Ti0.91Rh0.04Au0.05 (polycrystal) by measurement -> superconducting temperature 3 K
SrOs4As12 (Im-3, filled skutterudite) by measurement -> superconducting temperature 4.8 K
YBa2Cu3O7 (orthorhombic, approximate) by measurement -> superconducting temperature 92 K
YBa2Cu3O7 (onset; nominal O7) by measurement -> superconducting temperature 93 K
Zr85Si15 (amorphous) by measurement -> superconducting temperature 2.65 K
MgB2 (P6/mmm, maximum Tc) by measurement -> superconducting temperature 39 K
FeSe (monolayer, approximate, single-layer film) by measurement -> superconducting temperature 65 K
SnAl0.5Mo5S6 (Chevrel) by measurement -> superconducting temperature 14.2 K